As measured, Sn (β, 293 K) is found to have a density of 7.3 g/cm³.

As measured, ZrSiO4 (I41/amd, zircon, normal (non-metamict) zircon) is found to have a density of 4.68 g/cm³.

ZnSe (P63mc, wurtzite) was studied experimentally, and its density equals 5.28 g/cm³.

SiO2 (low cristobalite (tetragonal)) was studied experimentally, and its density equals 2.32 g/cm³.

As measured, WC (hexagonal, given as specific gravity) is found to have a density of 15.6 g/cm³.

Tl4SnTe3 (tetragonal, directly measured) was studied experimentally, and its density equals 8.6 g/cm³.

As measured, RbHg11 (Pm-3m, BaHg11 type, X-ray density from lattice parameters) is found to have a density of 12.48 g/cm³.

BaFCl (tetragonal, Eu-doped phosphor) was studied experimentally, and its density equals 4.56 g/cm³.

As measured, RbH is found to have a density of 2.6 g/cm³.

As measured, RbIn(SO4)2(H2O)12 (alum, 298 K) is found to have a density of 2.107 g/cm³.

CdAl2S4 (thiogallate) was studied experimentally, and its density equals 3.06 g/cm³.

As measured, Mn3(B(OH)4)(PO4)(OH)2 (Pnma, seamanite, calculated from X-ray cell) is found to have a density of 3.13 g/cm³.